Laboratory data

[measured] HgSe (F-43m, zincblende, on (111) plane, along in (111) plane): Young's modulus = 42.2 GPa
[measured] Be (hcp): Young's modulus = 294 GPa
[measured] (Y2O3)0.08(ZrO2)0.92 (ceramic, 298 K): Young's modulus = 221 GPa
[measured] Si (film, approximate, polysilicon film): Young's modulus = 160 GPa
[measured] Ti0.706V0.294 (Im-3m, polycrystal, β (bcc), VRH average of measured single-crystal constants): Young's modulus = 83.4 GPa
[measured] Be (fiber, tensile): Young's modulus = 300 GPa
[measured] H2O (ice, average value): Young's modulus = 8.96 GPa
[measured] Mo (polycrystal, 99.95% pure, 0.45 mm rolled sheet, fully dense): Young's modulus = 317 GPa